Values from experiment

Task: give the experimental result for Al2Si2O5(OH)4 (kaolin).
Answer: thermal conductivity 2 W/(m K)

Q: What thermal conductivity has been measured for In (100 K)?
A: 97.6 W/(m K).

Task: give the experimental result for Al (573 K).
Answer: thermal conductivity 228 W/(m K)

Q: What thermal conductivity has been measured for U (polycrystal, orthorhombic, 298 K)?
A: 26.7 W/(m K).

Q: What thermal conductivity has been measured for MgAl2O4 (spinel, 373 K)?
A: 14.7 W/(m K).

Task: give the experimental result for Cu0.7Ni0.3.
Answer: thermal conductivity 26.4 W/(m K)

Task: give the experimental result for Al2O3.
Answer: thermal conductivity 25.08 W/(m K)

Task: give the experimental result for Al2O3 (ceramic, 99.5% purity ceramic).
Answer: thermal conductivity 37 W/(m K)

Task: give the experimental result for Au (150 K).
Answer: thermal conductivity 325 W/(m K)

Task: give the experimental result for Eu0.2Yb0.2Ca0.6Mg2Bi2 (P-3m1, polycrystal, CaAl2Si2 type, p-type, 200-500 nm grains with nanoprecipitates, 873 K).
Answer: thermal conductivity 0.9 W/(m K)

Q: What thermal conductivity has been measured for Ta (800 K)?
A: 59 W/(m K).

Task: give the experimental result for Cu0.7Zn0.3 (brass, nominal 70% Cu 30% Zn, 293 K).
Answer: thermal conductivity 109 W/(m K)